What is the gap of CsBiGeS4? It is 2.28 eV.

With a gap of 3.22 eV, BiOCl is a wide-gap material.

Bi2Sn2O7 is characterized by a gap of about 2.75 eV.

Ba2BiInSe5 exhibits a gap of around 1.4 eV.